Q: What diffusion prefactor D0 has been measured for Fe (bcc, for Fe)?
A: 2.8 cm²/s.

Task: give the experimental result for Ni0.527Al0.473 (for Co, 1323 to 1623 K).
Answer: diffusion prefactor D0 0.047 cm²/s

Q: What diffusion prefactor D0 has been measured for Al (fcc, for Ag)?
A: 0.08 cm²/s.

Task: give the experimental result for GaAs (F-43m, zinc blende, for Cd, 1141 to 1422 K).
Answer: diffusion prefactor D0 0.05 cm²/s

Q: What diffusion prefactor D0 has been measured for Ta (Im-3m, bcc, for C)?
A: 0.0067 cm²/s.

Task: give the experimental result for V3Ga (polycrystal, for V, 1298 to 1449 K).
Answer: diffusion prefactor D0 15200 cm²/s

Task: give the experimental result for Fe (Im-3m, bcc, interstitial diffusion, for C).
Answer: diffusion prefactor D0 0.011 cm²/s

Q: What diffusion prefactor D0 has been measured for Cu (Fm-3m, fcc, for Ni)?
A: 2.7 cm²/s.